{"formula": "Y0.75Er0.25", "source": "measured", "Néel temperature [K]": 31.5}
{"formula": "FePS3 (from 2D Ising fit of magnetic Bragg intensity)", "source": "measured", "Néel temperature [K]": 117.52}
{"formula": "CeNi2Sn2", "source": "measured", "Néel temperature [K]": 1.8}
{"formula": "AgFe3(SO4)2(OH)6 (jarosite)", "source": "measured", "Néel temperature [K]": 60}
{"formula": "Tm (listed as magnetic ordering temperature)", "source": "measured", "Néel temperature [K]": 56}
{"formula": "Gd0.343Er0.657 (paramagnetic to sinusoidal transition, extrapolated to 1 bar from high-pressure data)", "source": "measured", "Néel temperature [K]": 144}
{"formula": "EuFeO3 (perovskite)", "source": "measured", "Néel temperature [K]": 663}
{"formula": "Cd0.3Mn0.7Te", "source": "measured", "Néel temperature [K]": 40}
{"formula": "Fe (film, fcc, 4 monolayer epitaxial film on Cu(100), approximate)", "source": "measured", "Néel temperature [K]": 35}
{"formula": "YBaCuFeO5 (layered perovskite, collinear commensurate order, spiral order below about 230 K)", "source": "measured", "Néel temperature [K]": 440}
{"formula": "BiCrO3 (polycrystal, G-type, with weak parasitic ferromagnetism)", "source": "measured", "Néel temperature [K]": 110}
{"formula": "Sm3Ga5O12 (Ia-3d, garnet, one of two different samples)", "source": "measured", "Néel temperature [K]": 0.921}